Reported measurements

Measurements on ZnO (P63mc, zincite, 298 K) yield an elastic constant C13 of 105 GPa. Measurements on Lu (P63/mmc, hcp, 198 K) yield an elastic constant C13 of 28 GPa. Measurements on ZrSiO4 (I41/amd, zircon, 298 K) yield an elastic constant C13 of 154 GPa. Measurements on Ba(NO2)2(H2O) (hexagonal) yield an elastic constant C13 of 18 GPa. By experiment, one obtains for TiO2 (P42/mnm, rutile) an elastic constant C13 of 147 GPa. Measurements on Al2O3 (R-3c, sapphire) yield an elastic constant C13 of 112 GPa. Measurements on Er (P63/mmc, hcp, adiabatic, 300 K) yield an elastic constant C13 of 24 GPa. By experiment, one obtains for Mg1.84Fe0.15SiO4 (olivine) an elastic constant C13 of 76 GPa. By experiment, one obtains for AlN (film, sputtered c-axis-oriented polycrystalline film) an elastic constant C13 of 123 GPa. Measurements on CaMoO4 (I41/a, powellite, 298 K) yield an elastic constant C13 of 47 GPa. By experiment, one obtains for Mg1.84Fe0.16SiO4 (olivine, 298 K) an elastic constant C13 of 79 GPa. By experiment, one obtains for FeSiO3 (ferrosilite (orthorhombic pyroxene), 298 K) an elastic constant C13 of 72 GPa.